Experiments find that NH4CN (tetragonal) has a unit cell of a = 4.17 Å, c = 7.62 Å.

Experiment gives Au2Ca5 (Mn5C2 type) a unit cell of a = 16.857 Å, b = 6.809 Å, c = 7.746 Å.

Experiments find that Ga39Na22 (oP244) has a unit cell of a = 15.585 Å, b = 14.948 Å, c = 21.632 Å.

Experiment gives TiSi2 (C49) a unit cell of a = 3.62 Å, b = 13.76 Å, c = 3.605 Å.

Experiment gives SrCoO3 (Pm-3m, polycrystal, cubic perovskite, high-pressure synthesis) a unit cell of a = 3.836 Å.

Experiments find that ZnY6Ge2S14 (hexagonal) has a unit cell of a = 9.77 Å, c = 5.8 Å.

Experiments find that TlMnCl3 (P4/mbm, powder, G1, tetragonal, referred to pseudocubic perovskite subcell) has a unit cell of a = 5.02 Å, c = 5.04 Å.

Experiment gives Cd2P6O17 a unit cell of a = 7.566 Å, b = 5.486 Å, c = 18.082 Å.